formula, source, melting point [°C]
BaMoO4, measured, 1480
Re2O7 (hexagonal), measured, 296
MnF2, measured, 920
CSSe, measured, -85